Values from experiment

Experiments find that KYbP2O7 (NaFeP2O7 (I) type) has a monoclinic angle β of 106.67 °. Experiments find that SNBr0.4 (brominated (SN)x) has a monoclinic angle β of 110.3 °. Experiments find that NbCl5 (monoclinic) has a monoclinic angle β of 90.6 °. Experiment gives Al(H2O)6RuCl6(H2O)4 (monoclinic) a monoclinic angle β of 92.69 °. Experiments find that Pr7O6(BO3)(PO4)2 (monoclinic) has a monoclinic angle β of 97.25 °. Experiment gives Ca2.59Na1.06K0.10Al6.29Si17.71O48(H2O)15.74 (epistilbite) a monoclinic angle β of 124.54 °. Experiments find that Fe0.5Mn0.5WO4 (wolframite) has a monoclinic angle β of 90.57 °. Experiments find that Al(UO2)2(PO4)2(OH)(H2O)8 (threadgoldite, monoclinic) has a monoclinic angle β of 110.71 °. Experiments find that Na1.90Mn(Fe(CN)6)0.99 (monoclinic, contains 10 wt% water) has a monoclinic angle β of 92.12 °. Experiment gives ZrS3 (monoclinic) a monoclinic angle β of 97.1 °. Experiments find that K2MoOF5(H2O) has a monoclinic angle β of 100 °. Experiments find that K6(UO2)(B16O24(OH)8)(H2O)12 (190 K) has a monoclinic angle β of 94.74 °. Experiments find that CuPb2(AsO4)(SO4)(OH) (arsentsumebite, setting with a < c) has a monoclinic angle β of 112.29 °. Experiment gives CuFe2(AsO4)2(OH)2(H2O)4 (arthurite) a monoclinic angle β of 92.27 °. Experiments find that Pd5As (monoclinic) has a monoclinic angle β of 98.99 °. Experiment gives Na2Al2Si3O10(H2O)3 (paranatrolite, pseudo-orthorhombic Fd setting) a monoclinic angle β of 90.37 °. Experiments find that Cu2Ge0.85Se3 (monoclinic) has a monoclinic angle β of 89.7 °. Experiment gives Mg2P2O7 (monoclinic) a monoclinic angle β of 111.7 °. Experiment gives MnAl2(SO4)4(H2O)22 (apjohnite) a monoclinic angle β of 100.3 °. Experiment gives MnGa2S4 (α) a monoclinic angle β of 108 °. Experiments find that Fe8.91Ni0.25S10 (pyrrhotite-5C, 100 K) has a monoclinic angle β of 89.897 °. Experiment gives Na3BP2 (monoclinic) a monoclinic angle β of 111.03 °. Experiment gives Ca3Al6Si18O48(H2O)16 (epistilbite) a monoclinic angle β of 124.3 °. Experiment gives (NH4)2KMnF6 (monoclinic distorted elpasolite) a monoclinic angle β of 91.37 °.